Values from experiment

According to lab measurements, NaF (along [100]) has a Knoop hardness of 60 kgf/mm². According to lab measurements, ZrB2 (P6/mmm, AlB2 type, 100 g load) has a Knoop hardness of 1560 kgf/mm². In the laboratory, TaC (cubic) shows a Knoop hardness of 1600 kgf/mm². According to lab measurements, SiO2 (amorphous, fused silica, 298 K) has a Knoop hardness of 461 kgf/mm².